Values from experiment

- Fe2TiO5: band gap (experimental) 2.1 eV
- (NH4)3Bi2I9 (P21/c, monoclinic): band gap (experimental) 2.0 eV
- PbO (indirect): band gap (experimental) 2.1 eV
- C60 (fullerene, approximate value): band gap (experimental) 2.1 eV
- GaAs: band gap (experimental) 1.4 eV
- Ce4Si3S12 (trigonal): band gap (experimental) 2.4 eV
- Si (electrical and photoconductivity measurements): band gap (experimental) 1.2 eV
- Ga0.35In0.65As0.78P0.22 (film, epitaxial layer on InP, 298 K): band gap (experimental) 0.9 eV
- ZrS3 (P21/m, ZrSe3 type, indirect, wavelength modulated reflectance): band gap (experimental) 2.0 eV
- NaBr (reflection spectra, 78 K): band gap (experimental) 7.1 eV
- Ge8Sb2Te11 (crystalline state): band gap (experimental) 0.6 eV
- HgCr2Se4 (Fd-3m, spinel, optical measurements, 300 K): band gap (experimental) 0.8 eV